| Material | Band gap (eV) |
|---|---|
| RbPbPSe4 | 2.07 |
| Ca2Pb | 0.46 |
| AgPbBiTe3 | 0.28 |
| KPb2Cl5 | 4.79 |